Values from experiment

Experiments find that Nb ((100) face, M-H bond energy, relative to free H atoms, derived from H2 desorption energy, for H) has a heat of adsorption of 65 kcal/mol. Experiments find that Ta (initial heat, for CO) has a heat of adsorption of 110 kcal/mol.